{"formula": "KCl (tabulated as vacancy formation enthalpy)", "source": "lab-measured", "Schottky defect formation energy [eV]": 2.5}
{"formula": "KCl (Fm-3m, NaCl structure)", "source": "lab-measured", "Schottky defect formation energy [eV]": 2.59}
{"formula": "CsI (Pm-3m, CsCl type)", "source": "lab-measured", "Schottky defect formation energy [eV]": 2.14}
{"formula": "KBr", "source": "lab-measured", "Schottky defect formation energy [eV]": 2.53}
{"formula": "KCl", "source": "lab-measured", "Schottky defect formation energy [eV]": 2.49}